Laboratory data

AlAsO4 (trigonal, 293 K) was studied experimentally, and its unit cell equals c = 11.213 Å.

As measured, (Br2BNPCl3)2 (orthorhombic) is found to have a unit cell of a = 13.349 Å, b = 11.896 Å, c = 10.264 Å.

CoNi2S4 (Fd-3m, siegenite, spinel type) was studied experimentally, and its unit cell equals a = 9.43 Å.

As measured, TlBa2Ca2Cu3O9 (1223) is found to have a unit cell of c = 15.9 Å.

As measured, Ba3Al2As4 (orthorhombic, 200 K) is found to have a unit cell of a = 7.425 Å, b = 11.784 Å, c = 11.842 Å.

As measured, Sr3ZnNb2O9 (ceramic, hexagonal perovskite, 298 K) is found to have a unit cell of a = 5.658 Å, c = 6.929 Å.

Fe3Si (Fm-3m, D0_3) was studied experimentally, and its unit cell equals a = 5.653 Å.

KIO2F2 was studied experimentally, and its unit cell equals a = 8.38 Å, b = 8.41 Å, c = 5.97 Å.